Reported measurements

Si (heat of atomization from standard state) was studied experimentally, and its cohesive energy equals 452 kJ/mol.
Na (standard enthalpy of atomisation at 298.15 K, 298 K) was studied experimentally, and its cohesive energy equals 107.5 kJ/mol.
As measured, Bi2S3 (enthalpy of atomisation at 298.15 K, 298 K) is found to have a cohesive energy of 1393.7 kJ/mol.
As measured, Pt (enthalpy of atomisation) is found to have a cohesive energy of 564.8 kJ/mol.
As measured, Li (enthalpy of sublimation to atoms) is found to have a cohesive energy of 161 kJ/mol.
As measured, Ca (molar sublimation enthalpy) is found to have a cohesive energy of 176.2 kJ/mol.
Os (atomization enthalpy at 298 K, 298 K) was studied experimentally, and its cohesive energy equals 791 kJ/mol.
Ta (bcc, heat of sublimation) was studied experimentally, and its cohesive energy equals 781.6 kJ/mol.
B (β-rhombohedral, sublimation enthalpy) was studied experimentally, and its cohesive energy equals 570 kJ/mol.
Pb (enthalpy of atomization at 298 K, from standard state, 298 K) was studied experimentally, and its cohesive energy equals 195.06 kJ/mol.
Ir (atomization enthalpy at 298 K, not 0 K, 298 K) was studied experimentally, and its cohesive energy equals 669 kJ/mol.
Eu (enthalpy of atomisation at 298 K, 298 K) was studied experimentally, and its cohesive energy equals 182 kJ/mol.
As measured, Li (bcc) is found to have a cohesive energy of 159.8 kJ/mol.
Rh (enthalpy of atomization) was studied experimentally, and its cohesive energy equals 556 kJ/mol.
As measured, Zr (standard enthalpy of atomization) is found to have a cohesive energy of 605 kJ/mol.
As measured, Li (sublimation enthalpy to atoms at 298 K, 298 K) is found to have a cohesive energy of 161.5 kJ/mol.